AuZn is a metal (E_g = 0 eV). Consider Li₂ZnGeSe₄, which has a gap of approximately 2.5 eV. Zinc disulfide (ZnS₂) has a wider gap (2.7 eV) than ZnLa₂Se₄ (1.86 eV).